## Al (fcc, slight Arrhenius curvature, for Al)
Lab-measured results
activation energy of diffusion: 29 kcal/mol

## Fe (Fm-3m, γ, for C)
Lab-measured results
activation energy of diffusion: 32 kcal/mol

## Zr (β, chemical diffusion, for H, 1143 to 1373 K)
Lab-measured results
activation energy of diffusion: 8.5 kcal/mol

## Pd0.93Ni0.07 (for T)
Lab-measured results
activation energy of diffusion: 5.6 kcal/mol